{"formula": "Y2O3 (film, approximate, from metal work function minus barrier height)", "source": "measured", "electron affinity [eV]": 0.9}
{"formula": "SnS (300 K)", "source": "measured", "electron affinity [eV]": 3.65}
{"formula": "Xe (solid, from V0, the conduction band bottom relative to vacuum)", "source": "measured", "electron affinity [eV]": 0.4}
{"formula": "GaN (n-type)", "source": "measured", "electron affinity [eV]": 4.1}
{"formula": "Cs3Sb (cubic, p-type)", "source": "measured", "electron affinity [eV]": 0.45}
{"formula": "InP ((111) face, p-type, In-terminated A-face, after bromine/methanol etching)", "source": "measured", "electron affinity [eV]": 3.6}
{"formula": "Se (amorphous, photoemission threshold minus gap)", "source": "measured", "electron affinity [eV]": 3.5}
{"formula": "AlSb (zincblende)", "source": "measured", "electron affinity [eV]": 3.65}
{"formula": "KBr", "source": "measured", "electron affinity [eV]": 0.8}
{"formula": "Cs3Sb (polycrystal, from three-step model fit, assuming no k conservation)", "source": "measured", "electron affinity [eV]": 0.45}
{"formula": "In2Se3 (α, 57 nm thick nanosheet)", "source": "measured", "electron affinity [eV]": 3.6}
{"formula": "AlAs (cubic)", "source": "measured", "electron affinity [eV]": 3.85}
{"formula": "AlSb (F-43m, zincblende, 300 K)", "source": "measured", "electron affinity [eV]": 3.64}
{"formula": "PbTe", "source": "measured", "electron affinity [eV]": 4.6}
{"formula": "AgCl", "source": "measured", "electron affinity [eV]": 3}
{"formula": "InAs (cubic)", "source": "measured", "electron affinity [eV]": 4.9}
{"formula": "GaSb ((110) face)", "source": "measured", "electron affinity [eV]": 4.06}
{"formula": "CdTe", "source": "measured", "electron affinity [eV]": 4.3}
{"formula": "Ge", "source": "measured", "electron affinity [eV]": 4.3}
{"formula": "WSe2 (n-type)", "source": "measured", "electron affinity [eV]": 4}
{"formula": "ZnO", "source": "measured", "electron affinity [eV]": 4.35}
{"formula": "Fe2O3 (α)", "source": "measured", "electron affinity [eV]": 4.5}
{"formula": "SrTiO3 (perovskite, Nb-doped, n-type, approximate)", "source": "measured", "electron affinity [eV]": 3.9}
{"formula": "Ge (cubic)", "source": "measured", "electron affinity [eV]": 4.13}